Reported measurements

Gd2Cl3 by measurement -> Néel temperature 26.8 K
Cu0.85V2O5 (Cm, ε, monoclinic, approximate) by measurement -> Néel temperature 125 K
GdBa2Cu3O7 (rare-earth sublattice ordering, oxygen-rich) by measurement -> Néel temperature 2.2 K
LiCrO2 (R-3m, ordered NaCl type) by measurement -> Néel temperature 62 K
CdCr2O4 (Fd-3m, spinel) by measurement -> Néel temperature 8 K
NpCr2Ge2 (I4/mmm, ThCr2Si2 type) by measurement -> Néel temperature 62 K
YFe0.9Al0.1O3 by measurement -> Néel temperature 602 K
GdFeO3 (Fe3+ ordering, for Fe) by measurement -> Néel temperature 678 K
Fe0.665Ti0.335 (P63/mmc, MgZn2 type Laves phase, 33.5 at% Ti, annealed at 1000 C for 10 h) by measurement -> Néel temperature 270 K
Mn1.8Fe0.2O3 (lower of two transitions) by measurement -> Néel temperature 34 K
Fe0.932O by measurement -> Néel temperature 195 K
FeP (Pnma) by measurement -> Néel temperature 125 K
TbAs (NaCl type) by measurement -> Néel temperature 12 K
PrBa2(Cu0.99Fe0.01)3O6.9 (tetragonal, Cu(2) site, Fe probe) by measurement -> Néel temperature 325 K
YBa2Cu3O6.1 (plane Cu2 ordering) by measurement -> Néel temperature 411 K
FeO (fcc magnetic ion lattice) by measurement -> Néel temperature 198 K
NiNb2O6 (Pbcn, columbite) by measurement -> Néel temperature 5.7 K
DyCrO3 (Dy sublattice ordering) by measurement -> Néel temperature 2.1 K
NiO (fcc) by measurement -> Néel temperature 523 K
CuFeO2 (delafossite, upper ordering temperature; commensurate ground state below 10.5 K) by measurement -> Néel temperature 14 K
Sm0.901Bi0.099FeO3 by measurement -> Néel temperature 672 K
DySb (Fm-3m, NaCl type, first-order, simultaneous cubic to tetragonal transition) by measurement -> Néel temperature 9.5 K
ErAl by measurement -> Néel temperature 10 K
MnTe (B8) by measurement -> Néel temperature 310 K
CeIrSi3 by measurement -> Néel temperature 5 K
LaFeO3 (perovskite) by measurement -> Néel temperature 750 K
Lu0.75Er0.25 by measurement -> Néel temperature 27.4 K
Gd3Co (metamagnetic) by measurement -> Néel temperature 127 K
Cr2O3 by measurement -> Néel temperature 307.5 K
Nd0.5Sr0.5MnO3 (antiferromagnetic charge-ordering transition from ferromagnetic phase) by measurement -> Néel temperature 152 K
CoCl2 by measurement -> Néel temperature 24 K
Tm (P63/mmc, hcp, c-axis sinusoidal antiferromagnetic phase) by measurement -> Néel temperature 56 K